Laboratory data

compound & method & hole mobility [cm²/(V s)] \\
\hline
Cs3Sb2I9 & experiment & 0.14 \\
Ge (pure material, approximate guide value, 300 K) & experiment & 1900 \\
Bi2Se3 (1.5e+19 carriers per cm³, p-type, 300 K) & experiment & 42 \\
Fe2O3 (R-3c, polycrystal, hematite, 1400 K) & experiment & 0.2 \\
GaSb (polycrystal, 2.4e+16 carriers per cm³, p-type, undoped, 77 K) & experiment & 1970 \\
CdTe (purest material, drift, 300 K) & experiment & 100 \\
Bi2Te3 (R-3m, tetradymite type, maximum reported value) & experiment & 680 \\
PbTe (2.8e+18 carriers per cm³, p-type, Ag-doped 1.86e-3 at.%, Hall, 300 K) & experiment & 550 \\
Cs3Sb & experiment & 10 \\
ZnO (film, 1e+17 carriers per cm³, Li-doped p-type, sputtered, carrier density approximate) & experiment & 2.6 \\
CuYO2 (2.6e+18 carriers per cm³, delafossite, small-polaron hopping, carrier density from thermopower model, log pO2 about -3.9, 1013 K) & experiment & 0.04 \\
HgTe (listed as (light) hole mobility, 298 K) & experiment & 350 \\
Si (Fd-3m, diamond, 300 K) & experiment & 480 \\
CoAs3 (Im-3, 6.1e+17 carriers per cm³, skutterudite, p-type, 298 K) & experiment & 3380 \\
Cu2FeSnS4 (film, 4.8e+21 carriers per cm³, p-type, polycrystalline spray-pyrolysed film, Hall) & experiment & 0.78 \\
GaAs (film, 2e+17 carriers per cm³, p-type, ALD grown at 630 C, worn susceptor, Hall, 298 K) & experiment & 210 \\
CdTe (F-43m, zinc blende, approximate) & experiment & 100 \\
GaP (F-43m, zincblende, 77 K) & experiment & 1000 \\
GaN (film, 6.5e+17 carriers per cm³, p-type, Mg-doped, annealed at 850 C, Hall, 298 K) & experiment & 12 \\
ZnS (purest material, drift, 300 K) & experiment & 10 \\
GaN (P63mc, wurtzite, Mg-doped, high hole concentration) & experiment & 2 \\
C (diamond, heavy-mass holes, 300 K) & experiment & 1600 \\
AlAs (298 K) & experiment & 180 \\
GaN (film, 3.2e+17 carriers per cm³, p-type, periodically Mg delta-doped, on silicon) & experiment & 6.9 \\